K2CaU6O20(H2O)9 (rameauite) was studied experimentally, and its density equals 5.6 g/cm³.
PbCrO4 (P21/c, crocoite) was studied experimentally, and its density equals 6.123 g/cm³.
As measured, CaSO4(H2O)2 (gypsum, gypsum rock, specific gravity) is found to have a density of 2.32 g/cm³.
As measured, TiCl3 (hexagonal) is found to have a density of 2.71 g/cm³.
NiOOH (β) was studied experimentally, and its density equals 4.6 g/cm³.
As measured, BaTi4O9 (orthorhombic) is found to have a density of 4.55 g/cm³.
As measured, Tm (hexagonal) is found to have a density of 9.3208 g/cm³.
MoSi2 (I4/mmm, tetragonal C11, from lattice constants) was studied experimentally, and its density equals 6.24 g/cm³.
As measured, Pb4SeBr6 (orthorhombic) is found to have a density of 6.886 g/cm³.
Ti3AlC2 (hexagonal MAX phase, theoretical density) was studied experimentally, and its density equals 4.25 g/cm³.
As measured, Sr2Be3O5 (orthorhombic) is found to have a density of 3.94 g/cm³.
BiTe (P-3m1, tsumoite, calculated from X-ray cell) was studied experimentally, and its density equals 8.23 g/cm³.
Pu (293 K) was studied experimentally, and its density equals 19.86 g/cm³.
As measured, Cu5.94Pd76.56Si17.5 (amorphous) is found to have a density of 10.4 g/cm³.
Mo (given as relative density, 293 K) was studied experimentally, and its density equals 10.2 g/cm³.
Ce2(SO4)3(H2O)9 (P63/m) was studied experimentally, and its density equals 2.88 g/cm³.
PdS2 (Pbca, orthorhombic) was studied experimentally, and its density equals 4.71 g/cm³.
MnCl2 (scacchite, given as specific gravity) was studied experimentally, and its density equals 2.977 g/cm³.
As measured, Ba(MnO4)2 (specific gravity) is found to have a density of 3.77 g/cm³.
Co(NH3)3(NO2)3 (orthorhombic, 298 K) was studied experimentally, and its density equals 1.992 g/cm³.
Na2Fe2Al(PO4)3 (P21/c, wyllieite, natural mineral) was studied experimentally, and its density equals 3.601 g/cm³.
As measured, VI2 (P-3m1) is found to have a density of 5.25 g/cm³.
As measured, Bi2(MoO4)3 (288 K) is found to have a density of 6.07 g/cm³.
FeS2 (Pnnm, marcasite, natural mineral, specific gravity) was studied experimentally, and its density equals 4.9 g/cm³.
ZrW2O8 was studied experimentally, and its density equals 5.072 g/cm³.
W0.75Re0.25 (annealed, 296 K) was studied experimentally, and its density equals 19.7 g/cm³.
As measured, BeI2 (calculated density) is found to have a density of 4.36 g/cm³.
ZnCO3 (R-3c, smithsonite, from X-ray cell) was studied experimentally, and its density equals 4.434 g/cm³.
As measured, Pu (β) is found to have a density of 17.58 g/cm³.
PbCrO4 was studied experimentally, and its density equals 5.96 g/cm³.
As measured, CsI (Pm-3m, CsCl type, 300 K) is found to have a density of 4.537 g/cm³.
SeBr4 (195 K) was studied experimentally, and its density equals 4.03 g/cm³.